Laboratory data

Q: What melting point has been measured for SiF4 (cubic)?
A: 182.9 K.

Task: give the experimental result for HBr (solid).
Answer: melting point 186.34 K

Task: give the experimental result for CuBr (Im-3m, α, body-centered cubic).
Answer: melting point 765 K

Q: What melting point has been measured for Ta2Be17 (rhombohedral)?
A: 2261 K.

Q: What melting point has been measured for Ag2S (cubic)?
A: 1103 K.

Q: What melting point has been measured for CaAl4O7 (grossite, congruent)?
A: 2021 K.

Q: What melting point has been measured for InCl2 (orthorhombic)?
A: 508.15 K.

Task: give the experimental result for Ni50.5Mn30.4Ga19.1 (solidification temperature on cooling, to partially disordered B2' phase).
Answer: melting point 1386 K

Task: give the experimental result for Al (fcc).
Answer: melting point 933.25 K

Task: give the experimental result for LaPO4 (P21/c, monazite).
Answer: melting point 2345 K

Task: give the experimental result for AgAlTe2.
Answer: melting point 1002 K

Task: give the experimental result for Ti (β).
Answer: melting point 1933 K

Q: What melting point has been measured for NF3 (solid)?
A: 66.36 K.

Task: give the experimental result for Si (diamond cubic).
Answer: melting point 1683 K

Q: What melting point has been measured for BeAl2O4 (orthorhombic)?
A: 2143 K.

Task: give the experimental result for ZrC.
Answer: melting point 3765 K

Q: What melting point has been measured for SrF2 (Fm-3m, fluorite, approximate value)?
A: 1723 K.

Task: give the experimental result for H2 (solid).
Answer: melting point 13.66 K

Task: give the experimental result for CaF2 (Fm-3m, fluorite, approximate).
Answer: melting point 1696 K

Q: What melting point has been measured for Os?
A: 3270 K.

Q: What melting point has been measured for KCl?
A: 1049 K.

Task: give the experimental result for Mo2B (tetragonal).
Answer: melting point 2648 K

Q: What melting point has been measured for FeCl2 (CdCl2 type)?
A: 950 K.

Q: What melting point has been measured for Na2SO4?
A: 1165 K.